Laboratory data

Experiments find that KSm(SO4)2 (powder, triclinic) has a unit cell of a = 6.89 Å, b = 5.34 Å, c = 8.97 Å.